Fe80P13C7 (amorphous) was studied experimentally, and its Young's modulus equals 122 GPa.

As measured, InSb (F-43m, zincblende, matches [100] value from elastic constants) is found to have a Young's modulus of 41 GPa.

As measured, Ti2AlN (211 MAX phase) is found to have a Young's modulus of 285 GPa.

As measured, Co (polycrystal, sintered, 298 K) is found to have a Young's modulus of 207 GPa.